{"formula": "GaAs", "source": "measured", "band gap [eV]": 1.4}
{"formula": "InP (direct, 0 K)", "source": "measured", "band gap [eV]": 1.4}
{"formula": "Tl2SiSe3", "source": "measured", "band gap [eV]": 2.1}
{"formula": "Ga0.935Al0.065Sb", "source": "measured", "band gap [eV]": 0.8}
{"formula": "CuGaSe2 (A exciton series limit, low temperature, exciton reflectivity)", "source": "measured", "band gap [eV]": 1.8}
{"formula": "VO2 (monoclinic, low-temperature semiconducting phase)", "source": "measured", "band gap [eV]": 0.7}
{"formula": "GaSb (F-43m, zincblende, direct, 300 K)", "source": "measured", "band gap [eV]": 0.7}
{"formula": "TlBr (Pm-3m, CsCl type, indirect)", "source": "measured", "band gap [eV]": 2.7}
{"formula": "TiO2 (I41/amd, anatase, stated as direct, 298 K)", "source": "measured", "band gap [eV]": 3.3}
{"formula": "LiNbO3 (periodically poled)", "source": "measured", "band gap [eV]": 4.0}
{"formula": "CdTe (film, polycrystalline thin film)", "source": "measured", "band gap [eV]": 1.4}
{"formula": "SrCdSnS4 (orthorhombic)", "source": "measured", "band gap [eV]": 2.0}
{"formula": "HgS (α (cinnabar), direct, 4.2 K)", "source": "measured", "band gap [eV]": 2.3}
{"formula": "TmTe (approximate, 4f-5d gap)", "source": "measured", "band gap [eV]": 0.3}
{"formula": "TiO2 (P42/mnm, rutile, indirect)", "source": "measured", "band gap [eV]": 2.9}
{"formula": "ZnRh2O4 (spinel, approximate)", "source": "measured", "band gap [eV]": 2.2}
{"formula": "Rb4C60", "source": "measured", "band gap [eV]": 0.6}
{"formula": "Mg2SiO4 (forsterite, olivine, approximate)", "source": "measured", "band gap [eV]": 8.8}
{"formula": "Na4CdGe2S7", "source": "measured", "band gap [eV]": 3.4}
{"formula": "BN (cubic (c-BN))", "source": "measured", "band gap [eV]": 6.3}
{"formula": "La4Ge3Se6S6 (rhombohedral)", "source": "measured", "band gap [eV]": 2.1}
{"formula": "InSb (direct, 0 K)", "source": "measured", "band gap [eV]": 0.2}
{"formula": "Ga2O3", "source": "measured", "band gap [eV]": 5.0}
{"formula": "InSb (300 K)", "source": "measured", "band gap [eV]": 0.2}
{"formula": "BN (hexagonal, reported as direct, from exciton absorption bands, deep-UV exciton absorption)", "source": "measured", "band gap [eV]": 6.0}
{"formula": "Pr0.5Sr0.5MnO3 (film, approximate, low-temperature state below 160 K, epitaxial on LaAlO3 (100), scanning tunneling spectroscopy)", "source": "measured", "band gap [eV]": 0.4}
{"formula": "ZnSe (0 K)", "source": "measured", "band gap [eV]": 2.8}
{"formula": "BiOI (indirect)", "source": "measured", "band gap [eV]": 1.8}
{"formula": "Sc2O3", "source": "measured", "band gap [eV]": 6.3}
{"formula": "Bi2S3 (Pnma, orthorhombic)", "source": "measured", "band gap [eV]": 1.3}
{"formula": "ZnGeN2 (film, onset of inelastic loss, cation disorder likely, XPS N 1s energy loss)", "source": "measured", "band gap [eV]": 3.0}
{"formula": "SiC (P63mc, 6H, approximate value)", "source": "measured", "band gap [eV]": 3.0}